Measured properties

AgBr (Fm-3m, polycrystal, NaCl type, Voigt average from single-crystal elastic constants) was studied experimentally, and its Poisson's ratio equals 0.397. As measured, Al2O3 (ceramic, hot pressed) is found to have a Poisson's ratio of 0.23. KCl0.923Br0.077 (Fm-3m, rock salt, Hill average of single-crystal elastic constants, 298 K) was studied experimentally, and its Poisson's ratio equals 0.282. As measured, ZrN (cubic) is found to have a Poisson's ratio of 0.25. Pb (isotropic solid, 293 K) was studied experimentally, and its Poisson's ratio equals 0.44. U (approximate, depends on manufacture, 473 K) was studied experimentally, and its Poisson's ratio equals 0.21. Ni (polycrystal, annealed, commercial purity (at least 99.0% Ni)) was studied experimentally, and its Poisson's ratio equals 0.31. Al (typical value) was studied experimentally, and its Poisson's ratio equals 0.33.